Laboratory data

composition & method & optical gap [eV] \\
\hline
InSb (amorphous, approximate absorption edge, optical absorption) & experiment & 0.4 \\
Ta2O5 (film, ion-beam sputtered, deposition run 2 of 9, ellipsometry and transmittance fit) & experiment & 4.37 \\
SnO (amorphous, film, sol-gel film spun at 3000 rpm, direct allowed Tauc fit, widened by Burstein-Moss shift, Tauc plot) & experiment & 3.08 \\
LiNbO3 (onset of fundamental absorption, approximate) & experiment & 3.8 \\
CdTe (300 K) & experiment & 1.49 \\
SiC (F-43m, 3C, indirect, 2 to 8 K) & experiment & 2.42 \\
BiOCl (indirect, from absorption edge) & experiment & 3.3 \\
BN (amorphous, film, vitreous film, optical measurement, 300 K) & experiment & 3.8 \\
Si (amorphous, film, glow-discharge deposited, undoped, approximate) & experiment & 1.55 \\
ZnO (P63mc, film, wurtzite, undoped, sputtered at 150 C, optical transmittance and reflectance) & experiment & 3.33 \\
Ag2In2SiSe6 (300 K) & experiment & 1.68 \\
CdTe (film, cubic, CdCl2 treated (CCT), 200 ppm I in bath, optical absorption, 298 K) & experiment & 1.49 \\
SnO2 (film, undoped, hydrolysis-deposited) & experiment & 3.45 \\
CdS0.83Te0.17 (film, direct, co-sputtered film, Tauc plot) & experiment & 2.2 \\
CaTaO2N (powder, perovskite-type, diffuse reflectance) & experiment & 2.6 \\
CsZnErSe3 ((001) face, orthorhombic) & experiment & 2.56 \\